Laboratory data

According to lab measurements, BaAl2Si2O8 (paracelsian, natural crystal, monoclinic, pseudo-orthorhombic) has a unit cell of a = 9.08 Å, b = 9.58 Å, c = 8.58 Å.